Values from experiment

| composition | linear thermal expansion coefficient [10⁻⁶/K], measured |
|---|---|
| In (along c, 400 K) | -42 |
| BeAl2O4 (chrysoberyl, along normal to plane of optic axes, 313 K) | 6.02 |
| Cu (polycrystal, electrodeposited, pyrophosphate bath, 293 to 673 K) | 17.5 |
| LiF (263 K) | 31.4 |
| Nb2SnC (along a) | 6.6 |
| SiC (β, 700 K) | 4.42 |
| NiAl2O4 | 10 |
| TiB2 (hexagonal) | 5.9 |
| Be13Zr (293 K) | 8.5 |
| Al (273 to 373 K) | 22.21 |
| SiO2 (α-quartz, in the basal plane, 298 K) | 14.8 |
| SiC (ceramic, mean) | 3.91 |
| ZrO2 (ceramic, structural zirconia ceramic) | 10 |
| NpP (linear region above magnetic ordering) | 9.6 |
| TiC0.921 (298 to 1121 K) | 7.61 |
| Ti3SiC2 | 9 |
| NaTl (500 K) | 76 |
| SiO2 (quartz, in the basal plane, 75 K) | 5.7 |
| As0.35Se0.65 (amorphous) | 23.7 |
| La0.3Sr0.7Al0.65Ta0.35O3 (cubic perovskite) | 10 |
| ZrSiO4 (ceramic, zircon) | 3.8 |
| NdBa0.5Sr0.5Co1.5Fe0.5O5 (Pm-3m, ceramic, includes chemical expansion from oxygen loss, in air, between room temperature and 900 C, oxygen content nominal) | 26.9 |
| SiO2 (amorphous, fused silica, 298 K) | 0.55 |
| KAlSi3O8 (orthoclase, perpendicular to b and c, from measured principal values, along a*, 298 K) | 18.51 |
| SiO2 (amorphous, quartz glass, 273 to 373 K) | 0.5 |
| CsCl (Pm-3m, CsCl structure, 270 K) | 45.6 |
| Ga2O3 (β, mean, above room temperature, along [001]) | 3.15 |
| SrTiO3 (perovskite) | 7.8 |
| LaOs4P12 (Im-3, skutterudite, 100 to 300 K) | 5.1 |
| Cs (table's 0-100 C range extends above melting point) | 97 |
| Al2O3 (R-3c, corundum, mean coefficient, along c) | 9 |
| Zr2WP2O12 (ceramic, sintered with MgO additive, about 97% dense) | -3.4 |